Values from experiment

MgO (film, 80 nm MBE film on p-GaN, at 5 mA/cm2) by measurement -> breakdown field 1.75 MV/cm
GaAs (at doping of 1e17 cm-3, 298 K) by measurement -> breakdown field 0.6 MV/cm
SiO2 (amorphous, fused silica, optical-frequency field, bulk, uncertain up to 50%) by measurement -> breakdown field 11.7 MV/cm
ZrO2 (film, spin-coated from solution) by measurement -> breakdown field 0.11 MV/cm
Ta2O5 (amorphous, film, anodic oxide film) by measurement -> breakdown field 5 MV/cm
GaAs (approximate value) by measurement -> breakdown field 0.35 MV/cm
ZrO2 (film, single-layer film on SiC, soft breakdown) by measurement -> breakdown field 3.76 MV/cm
Mg2SiO4 (ceramic, forsterite) by measurement -> breakdown field 0.098 MV/cm
SiO2 (amorphous, fused quartz, typical value) by measurement -> breakdown field 0.08 MV/cm
GaAs (approximate critical field) by measurement -> breakdown field 0.4 MV/cm
Al2O3 (film) by measurement -> breakdown field 4 MV/cm
Y2BaCuO5 (film, 1000 A layer on YBa2Cu3O7-d, after annealing) by measurement -> breakdown field 0.25 MV/cm
Si3N4 (amorphous, film, pyrolytic film from SiCl4 + NH3, deposited at 950 C) by measurement -> breakdown field 10 MV/cm
Al6Si2O13 (ceramic, mullite, ceramic of density 2.80 g/cm3) by measurement -> breakdown field 0.098 MV/cm
BN (ceramic, CVD, DC, along c, 298 K) by measurement -> breakdown field 2 MV/cm
BaTiO3 (typical commercial dielectric, 293 K) by measurement -> breakdown field 0.12 MV/cm
MgO (ceramic) by measurement -> breakdown field 0.3 MV/cm
ZrSiO4 (I41/amd, zircon) by measurement -> breakdown field 0.1 MV/cm
SiO2 (amorphous, fused quartz, approximate value, 298 K) by measurement -> breakdown field 10 MV/cm
SiO2 (amorphous, dc, fused quartz 0.005 cm thick, 213 K) by measurement -> breakdown field 7 MV/cm
Si3N4 (amorphous, film) by measurement -> breakdown field 7 MV/cm
Ge (298 K) by measurement -> breakdown field 0.08 MV/cm
SrTiO3 by measurement -> breakdown field 0.08 MV/cm
SiC (P63mc, 6H, donor doping 5e15 cm-3) by measurement -> breakdown field 2.2 MV/cm